| compound | longitudinal speed of sound [m/s], experimental |
|---|---|
| Pt (along [110]) | 4189 |
| Nb (Im-3m, bcc) | 4900 |
| Cs (Im-3m, bcc, 293 K) | 1090 |
| GaP (F-43m, zincblende, along [001], 300 K) | 5847 |
| Be (P63/mmc, polycrystal, hcp) | 12678 |
| Zn4Si2O7(OH)2(H2O) (hemimorphite, near a-c plane; along = direction cosines, along [0.169,0.023,-0.985], 298 K) | 5867 |
| Au (typical value) | 3200 |
| Mg (polycrystal, as-extruded, textured, 298 K) | 5585 |
| ZnO (P63mc, wurtzite, piezoelectrically stiffened, thickness-extensional mode, along c) | 6400 |
| SN (along [010]) | 8700 |
| Cu (293 K) | 4759 |
| CoSb3 | 4623 |